Researchers measured Mo (for Mo-Mo) and found that its bond length is 2.73 Å.
Researchers measured MgInCu4 (F-43m, for Mg-In) and found that its bond length is 3.06 Å.
Researchers measured AlCe (Cmcm, AlCe type, for Al-Al) and found that its bond length is 2.65 Å.
When Tl (P63/mmc, α, hcp, for Tl-Tl) is measured, the bond length is 3.39 Å.
When As2Te3 (three short bonds, for As-Te) is measured, the bond length is 2.708 Å.
Researchers measured ReB2 (ReB2 type (hP6), for B-B) and found that its bond length is 1.82 Å.
Researchers measured Pa (bct, for Pa-Pa) and found that its bond length is 3.212 Å.
When ZnO (P63mc, wurtzite, bonds not parallel to c, for Zn-O) is measured, the bond length is 1.974 Å.